ZnO (hexagonal) was studied experimentally, and its heat capacity equals 40.6 J/(mol K).

Zn (commercially pure, approximate) was studied experimentally, and its heat capacity equals 25.2 J/(mol K).

As measured, As4O6 (295 K) is found to have a heat capacity of 199.3 J/(mol K).

Os (hcp) was studied experimentally, and its heat capacity equals 24.5 J/(mol K).

KCl (298 K) was studied experimentally, and its heat capacity equals 51.46 J/(mol K).

As measured, Fe (listed as constant-volume value, 298 K) is found to have a heat capacity of 25.1 J/(mol K).

As measured, Bi is found to have a heat capacity of 26.08 J/(mol K).

As measured, MnO (298 K) is found to have a heat capacity of 44.6 J/(mol K).

As measured, ZnCO3 (298.15 K) is found to have a heat capacity of 79.9 J/(mol K).

As measured, W (293 K) is found to have a heat capacity of 26.3 J/(mol K).

Fe (Armco iron, 300 K) was studied experimentally, and its heat capacity equals 25 J/(mol K).

As measured, Y3Al5O12 (cubic) is found to have a heat capacity of 350 J/(mol K).

As measured, Na2CrO4 (298 K) is found to have a heat capacity of 142.3 J/(mol K).

SiC (F-43m, polycrystal, 3C, CVD, commercial PureSiC grade, 298 K) was studied experimentally, and its heat capacity equals 26.6 J/(mol K).

Ni (mean over the temperature range, 291 to 373 K) was studied experimentally, and its heat capacity equals 26.8 J/(mol K).

As measured, LiOH(H2O) (298 K) is found to have a heat capacity of 79.5 J/(mol K).

Si was studied experimentally, and its heat capacity equals 19.72 J/(mol K).

CaSiO3 (wollastonite, 298 K) was studied experimentally, and its heat capacity equals 85.3 J/(mol K).

As measured, Al (engineering material) is found to have a heat capacity of 23.7 J/(mol K).

Eu2O3 (Ia-3, cubic D5_3, 298.15 K) was studied experimentally, and its heat capacity equals 124.7 J/(mol K).

As measured, In2Se3 (α, 298.15 K) is found to have a heat capacity of 121.1 J/(mol K).

V (Im-3m, bcc) was studied experimentally, and its heat capacity equals 25 J/(mol K).

BeCl2 (α, 298 K) was studied experimentally, and its heat capacity equals 64.9 J/(mol K).

As measured, Fe (301 K) is found to have a heat capacity of 24.81 J/(mol K).